Reported measurements

## CePO4 (hexagonal)
Experimental results
unit cell: a = 7.07 Å, c = 6.45 Å

## YbGaZnO4 (R-3m, (1,1)-type)
Experimental results
unit cell: a = 3.414 Å

## Pb3Yb(PO4)3 (I-43d, powder, eulytite)
Experimental results
unit cell: a = 10.289 Å

## BaCo1.2Ti1.2Fe9.6O19 (P63/mmc, ceramic, M-type hexaferrite, sintered with 3 wt% Bi2O3 and 0.75 wt% Nb2O5)
Experimental results
unit cell: a = 5.895 Å, c = 23.238 Å

## Li0.94Ti0.015Fe0.9925Al0.005PO4 (powder, olivine)
Experimental results
unit cell: a = 10.32 Å, b = 6 Å, c = 4.691 Å

## Cs2La(NO3)5(H2O)2 (I2/a setting)
Experimental results
unit cell: a = 10.868 Å, b = 9.063 Å, c = 17.557 Å

## MgZn2 (η, hexagonal)
Experimental results
unit cell: a = 5.21 Å, c = 8.6 Å

## Cu6GeWSe8 (polycrystal, cubic)
Experimental results
unit cell: a = 11.137 Å

## Ti (Im-3m, β, 1720 K)
Experimental results
unit cell: a = 3.336 Å

## ScAl3C3 (P63/mmc)
Experimental results
unit cell: a = 3.355 Å, c = 16.776 Å

## Pu (Im-3m, ε (bcc), 763 K)
Experimental results
unit cell: a = 3.634 Å

## Ti2ZrHf0.5VNb0.5Al0.25 (Im-3m, polycrystal, bcc, as-cast, arc-melted)
Experimental results
unit cell: a = 3.325 Å